Experimental results

As measured, CuBr (approximate) is found to have an electron mobility of 30 cm²/(V s).